Ag0.25Zn0.75 is a metal, with no bandgap. The conduction band of K3Rb3Zn4Sn3Se13 lies around 2.6 eV above its valence band. What is the bandgap of UIr2Zn20? It has none, as it is a metal. Take the bandgap of zinc tin antimonide to be around 0.4 eV.